Values from experiment

SiC (ceramic, alpha, hot-pressed, 298 K) by measurement -> Poisson's ratio 0.14
Cu (298 K) by measurement -> Poisson's ratio 0.334
Al0.1CoCrFeNi (polycrystal, fcc, cold-rolled 50%, textured, along sheet normal direction) by measurement -> Poisson's ratio 0.34
Pb (from Voigt-averaged single-crystal constants) by measurement -> Poisson's ratio 0.387
Th (isotropic) by measurement -> Poisson's ratio 0.27
Al2O3 (R-3c, α-Al2O3, Hill average of single-crystal constants, 298 K) by measurement -> Poisson's ratio 0.233
CeIrIn5 (tetragonal, nu_ac, stress along a, strain along c, derived from measured stiffnesses, along a, 295 K) by measurement -> Poisson's ratio 0.32
Zn (drawn, 298 K) by measurement -> Poisson's ratio 0.27
Si3N4 (ceramic, hot-pressed, density 3.31 g/cm3) by measurement -> Poisson's ratio 0.27
KZnF3 (Pm-3m, perovskite, Hill average of measured single-crystal constants, 295 K) by measurement -> Poisson's ratio 0.289
(Mg0.92Fe0.075)2SiO4 (olivine, Hill average of single-crystal constants, 298 K) by measurement -> Poisson's ratio 0.242
Pt (Fm-3m, fcc, annealed, 298 K) by measurement -> Poisson's ratio 0.396
MnO (polycrystal, cubic, isotropic average from single-crystal data, 293 K) by measurement -> Poisson's ratio 0.313
CsNiCl3 (from measured elastic constants, load along c, along c) by measurement -> Poisson's ratio 0.2
Pt0.899Ir0.101 (1473 K) by measurement -> Poisson's ratio 0.393
ZnS (polycrystal, CVD grown, standard grade) by measurement -> Poisson's ratio 0.29
Pb (Fm-3m, polycrystal, fcc) by measurement -> Poisson's ratio 0.409
Ag (>99% purity) by measurement -> Poisson's ratio 0.37
CoO (polycrystal, 298 K) by measurement -> Poisson's ratio 0.33
Ti (polycrystal, >99% pure, annealed, 298 K) by measurement -> Poisson's ratio 0.34
ThO2 (ceramic, from measured Young's and shear moduli extrapolated to zero porosity, 298 K) by measurement -> Poisson's ratio 0.297
SrTiO3 (bulk) by measurement -> Poisson's ratio 0.232
Ag (-S12/S11 from single-crystal elastic constants, along [100], 298 K) by measurement -> Poisson's ratio 0.43
KF (Fm-3m, rock salt, Hill average of single-crystal constants, 300 K) by measurement -> Poisson's ratio 0.283